Experimental results

Task: give the experimental result for SiC ((0001) face, 6H, n-type, Si-terminated).
Answer: work function 4.8 eV

Task: give the experimental result for C (polycrystal, Richardson plot value, fitted with A).
Answer: work function 4.5 eV

Task: give the experimental result for Fe (mean of literature values, surface cleanliness less certain).
Answer: work function 4.63 eV

Task: give the experimental result for Pt (Richardson value, extrapolated to 0 K).
Answer: work function 5.32 eV

Task: give the experimental result for Cu.
Answer: work function 4.67 eV